Experimental results

composition, source, activation energy of diffusion [eV]
"Si (for H, 1363 to 1473 K)", experimental, 0.48
Si (for Si), experimental, 4.78
"Mg (self-diffusion, for Mg)", experimental, 1.39
"Ge (for Sb, 973 to 1128 K)", experimental, 2.41
"Ni (mono-vacancy contribution, from analysis of several experimental data sets, for Ni)", experimental, 2.87
"GaAs (self-diffusion, more recent data, for As, 1173 to 1273 K)", experimental, 4.4
"SiO2 (amorphous, film, wet oxide, high-dose implanted B, for B, 1323 to 1473 K)", experimental, 5.8
"NaAl11O17 (β-alumina, for O, in the basal plane, 623 to 771 K)", experimental, 1.1
Ge (for Ge), experimental, 3.23
"Si (polycrystal, LPCVD-grown film, effective diffusion at high deuterium concentration, for D)", experimental, 0.72
"CdTe (Te saturated, for Cd, 913 to 1123 K)", experimental, 2.44
"AgCl (for Co, 573 to 698 K)", experimental, 0.76